MoB2 (P6/mmm, C32) | experimental | density 7.9 g/cm³
BaNi0.5U0.5O3 (perovskite, from unit-cell volume) | experimental | density 7.651 g/cm³
HK5(Cu4O(B20O32(OH)8))(H2O)33 (P-1) | experimental | density 1.91 g/cm³
RbLaGeS4 (orthorhombic, calculated from X-ray cell) | experimental | density 3.663 g/cm³
Ca2Fe5Si8O22(OH)2 (Fe-tremolite, 298 K) | experimental | density 3.4 g/cm³
BeB6 (tetragonal, 300 K) | experimental | density 2.35 g/cm³
ZnIn2Se4 (tetragonal, directly measured, not X-ray) | experimental | density 5.36 g/cm³
Au (specific gravity of mineral) | experimental | density 19.29 g/cm³